Measured properties

[measured] Rh (standard enthalpy of atomisation): cohesive energy = 556.9 kJ/mol
[measured] Ir (heat of sublimation, 298 K): cohesive energy = 670 kJ/mol
[measured] Er (enthalpy of atomisation): cohesive energy = 317.1 kJ/mol
[measured] Eu (atomisation enthalpy at 298.15 K, 298 K): cohesive energy = 175.3 kJ/mol
[measured] Ca (sublimation enthalpy to gaseous atoms): cohesive energy = 178 kJ/mol
[measured] Ce (enthalpy of atomization from standard state, 298 K): cohesive energy = 419 kJ/mol
[measured] C (diamond, enthalpy of sublimation): cohesive energy = 715 kJ/mol
[measured] Sn (enthalpy of formation of monatomic gas at 298 K, 298 K): cohesive energy = 302.1 kJ/mol